Reported measurements

Task: give the experimental result for SmNi3FeB (metamagnetic transition at lower temperature).
Answer: magnetic order ferromagnetic

Task: give the experimental result for Ba2Mn2Fe28O46 (X-type hexaferrite).
Answer: magnetic order ferrimagnetic

Q: What magnetic order has been measured for Bi2CuO4?
A: antiferromagnetic.

Task: give the experimental result for MnCu2Al (ordered β-phase).
Answer: magnetic order ferromagnetic

Q: What magnetic order has been measured for SmH2?
A: antiferromagnetic.

Task: give the experimental result for Gd2Co7B3 (P6/mmm).
Answer: magnetic order ferrimagnetic

Task: give the experimental result for Mn (alpha).
Answer: magnetic order antiferromagnetic

Task: give the experimental result for MnO (film, thin film on Ag(100)).
Answer: magnetic order antiferromagnetic

Q: What magnetic order has been measured for SrCuO2 (quasi-1D Cu-O double chains)?
A: antiferromagnetic.

Q: What magnetic order has been measured for Sr2FeMoO6 (I4/m)?
A: ferrimagnetic.

Q: What magnetic order has been measured for Co2MnGa (Fm-3m, L21)?
A: ferromagnetic.

Q: What magnetic order has been measured for Mn5Ge3C0.6 (film)?
A: ferromagnetic.